## Sm2Fe17N2.61 (powder, 9d site, for Fe, 85 K)
Lab-measured results
hyperfine field: 396 kOe

## Fe3Al (A site, ordered alloy, for Fe, 298 K)
Lab-measured results
hyperfine field: 210 kOe

## LiFeO2 (Fm-3m, α, disordered rock-salt, for Fe, 4 K)
Lab-measured results
hyperfine field: 495 kOe

## Fe0.918C0.082 (martensite, Fe without near C neighbours, for Fe, 80 K)
Lab-measured results
hyperfine field: 361 kOe

## Fe0.958C0.042 (martensite, Fe nearest neighbour to octahedral C, for Fe, 298 K)
Lab-measured results
hyperfine field: 265 kOe

## YbCl3(H2O)6 (paramagnetic, slow relaxation, for Yb, 4.2 K)
Lab-measured results
hyperfine field: 2970 kOe

## Fe (dilute implanted impurity with two or more vacancies (131I source), for Xe)
Lab-measured results
hyperfine field: 270 kOe

## Er3Fe5O12 (garnet, octahedral site, for Fe, 303 K)
Lab-measured results
hyperfine field: 486 kOe

## GdFe2 (amorphous, average over Fe sites, for Fe, 5 K)
Lab-measured results
hyperfine field: 248 kOe

## Er6(Fe0.5Mn0.5)23 (average effective field at 166Er, for Er, 4.2 K)
Lab-measured results
hyperfine field: 6762 kOe

## Y2Co14B (site 8j1, for Co, 4.2 K)
Lab-measured results
hyperfine field: 120.7 kOe

## Ni (Sn-119 impurity in Ni host, for Sn, 100 K)
Lab-measured results
hyperfine field: 18.5 kOe